Reported measurements

HgSe | measured | elastic constant C12 52 GPa
CdS (hexagonal) | measured | elastic constant C12 49 GPa
TiB2 | measured | elastic constant C12 48 GPa
BaF2 (cubic, 298 K) | measured | elastic constant C12 42 GPa
KI (adiabatic) | measured | elastic constant C12 4.3 GPa
GaSb | measured | elastic constant C12 40 GPa
MgO | measured | elastic constant C12 90 GPa
MgO | measured | elastic constant C12 93 GPa
CsI (cubic, 298 K) | measured | elastic constant C12 6.6 GPa
Ag (adiabatic, 300 K) | measured | elastic constant C12 94 GPa
Al2O3 (trigonal, 298 K) | measured | elastic constant C12 160 GPa
Si (398 K) | measured | elastic constant C12 63 GPa
Mg2SiO4 (orthorhombic) | measured | elastic constant C12 66 GPa
HfN (cubic) | measured | elastic constant C12 119 GPa
H2O (hexagonal ice, 270 K) | measured | elastic constant C12 7 GPa
CaCO3 (R-3c, calcite, 298 K) | measured | elastic constant C12 60 GPa